Reported measurements

[measured] As2S3 (amorphous, at 10000 nm, 298 K): refractive index = 2.3873
[measured] NiSO4(H2O)7 (at 589 nm, least principal value, 298 K): refractive index = 1.467